Reported measurements

| composition | bond length [Å], experimental |
|---|---|
| BaPtLa2O5 (P4/mbm, for Pt-O) | 2 |
| Mg1.4Fe0.6SiO4 (Pnma, olivine (hortonolite), T site, polyhedron mean, for Si-O) | 1.6 |
| TlI (Pm-3m, CsCl type, derived from lattice constant, for Tl-I) | 3.6 |
| FeI2 (for Fe-I) | 2.9 |
| Sn2S3 (mean, octahedral Sn(IV), for Sn-S) | 2.6 |
| LuB2 (P6/mmm, AlB2 type, shortest metal-boron distance, from lattice constants, for Lu-B) | 2.6 |
| Ga (Cmcm, metastable orthorhombic (Cmcm), within zigzag chain, for Ga-Ga) | 2.7 |
| NaY(SO4)2 (mean over 4 neighbours, S2 site, for S-O) | 1.5 |
| KCrO3Cl (for K-Cl) | 3.3 |
| NH4HSO4 (P21/c, I, monoclinic, S(2)-O(5), for S-O) | 1.4 |
| NaN3 (C2/m, α, for Na-N) | 2.4 |
| Fe2SiO4 (Fd-3m, spinel, for Si-O, 965 K) | 1.7 |
| NaK2MnF6 (four short bonds of elongated octahedron, for Mn-F) | 1.9 |
| Al3Zr4 (Al3Zr4 type (hP7), for Zr-Zr) | 2.7 |
| NbI4 (α, average of two bonds to terminal I, for Nb-I) | 2.7 |
| TaC (NaCl type, for Ta-C) | 2.2 |
| Rb6C60 (Im-3, bcc, for C-Rb) | 3.2 |
| PbTiO3 (mean, paraelectric phase above the ferroelectric transition, for Ti-O) | 2 |
| CdTe (for Cd-Te) | 2.8 |
| Mn (α, for Mn-Mn, 293 K) | 2.2 |
| BiRe2O6 (C2/c, for Re-Re, 298 K) | 2.5 |
| NaAlSi3O8 (low albite, mean of tetrahedron, site T2m, for Si-O) | 1.6 |
| KIO2F2 (for K-F) | 2.6 |
| NaCo(H2PO3)3(H2O) (average over CoO6 octahedra, for Co-O) | 2.1 |
| Cu (for Cu-Cu) | 2.6 |
| Li3N (P6/mmm, for Li-Li) | 2.1 |
| Gd18Co82 (amorphous, for Gd-Co) | 3 |
| ThB6 (Pm-3m, CaB6 type, for B-B) | 1.7 |
| AlF3 (R-3, D0_14, for Al-F) | 1.8 |
| NH4ClO2 (P-421m, tetragonal, for Cl-O, 238 K) | 1.6 |
| PbMoO4 (scheelite, for Mo-O) | 1.8 |
| Ni2Mn1.372Fe0.02In0.608 (Fm-3m, L2_1, for Ni-Mn, 320 K) | 2.6 |